Laboratory data

Mn7SiO12 (I41/acd, at 580 nm, braunite, R2, higher of two polarised values) | experimental | reflectance 20.6 %
Si (at 667 nm, approximate value) | experimental | reflectance 34 %